Values from experiment

| formula | activation energy of diffusion [kcal/mol], measured |
|---|---|
| Fe (γ (fcc), for Co) | 72 |
| Zn (for Ni, along c, 563 to 664 K) | 33 |
| W (polycrystal, wires, 99.86% purity, for C, 2073 to 3073 K) | 40 |
| U (Cmcm, polycrystal, α, for U, 853 to 923 K) | 40 |
| Ni0.5101Ga0.4899 (polycrystal, for Ni, 1083 to 1384 K) | 45 |
| Fe (polycrystal, α, for Sb, 1073 to 1173 K) | 67 |
| Ar (solid, for Ar) | 4.2 |
| Zr (polycrystal, β, for Ta, 1173 to 1473 K) | 27 |
| NaCl (halite, via Cl vacancies, approximate, for Cl) | 48 |
| Ni (polycrystal, for Sn, 973 to 1623 K) | 58 |
| Ag0.67Cd0.33 (polycrystal, for Cd, 803 to 1043 K) | 35 |
| SiO2 (amorphous, fused silica, molecular diffusion, for D2) | 10 |
| Ag0.953Sn0.047 (for Ag, 893 to 1073 K) | 38 |
| Li (polycrystal, for Bi, 414 to 450 K) | 47 |
| Au (polycrystal, for Au) | 45 |
| SiO2 (amorphous, fused silica, Ilmenau silica glass, homogeneous region, under gamma irradiation, two temperatures only, for Na, 1473 to 1573 K) | 6.6 |
| Mg2SiO4 (forsterite, for O, along a) | 77 |
| Mo (polycrystal, for Re, 1973 to 2373 K) | 95 |
| KAlSi2O6 (leucite, anhydrous, gas-solid exchange, for O, 1273 to 1573 K) | 14 |
| Fe (polycrystal, α, for Fe, 1082 to 1162 K) | 60 |
| Ti (P63/mmc, α, for O, 973 to 1073 K) | 48 |
| Fe0.82V0.18 (above about 850 C, paramagnetic; composition printed as 18% V, for Fe) | 62 |
| Ag (polycrystal, for Pb, 973 to 1073 K) | 39 |
| Fe0.9956Ni0.0044 (14C tracer, for C, 773 to 1073 K) | 25 |